composition & method & unit cell \\
\hline
SrFe12O19 (P63/mmc, magnetoplumbite) & experiment & a = 5.87 Å, c = 23.1 Å \\